composition	linear thermal expansion coefficient (lab-measured) [10⁻⁶/K]
Al2O3 (ceramic, purity above 99.6%, typical catalogue value, 273 to 1273 K)	8.1
W (polycrystal, rod annealed at 2800 C, 273 to 773 K)	4.45
Ti (1074 K)	9.82
Mo (polycrystal, >99% pure, annealed, 298 K)	4.9
NiO (373 to 1073 K)	12.6
Mo (99.9% purity, 293 to 773 K)	5.6
Al (303 to 573 K)	24.9
KH2PO4 (tetragonal, along c, 298 K)	35.9
ZrO2 (P21/c, baddeleyite, mean coefficient on heating, labelled alpha-1000; bulk linear, not along one axis)	8
Ni (room temperature or 0-100 C mean)	12.8
Pb(PO3)2 (amorphous, glass, below glass transition, heated at 5 K/min)	14.6
UO2 (300 to 673 K)	9.2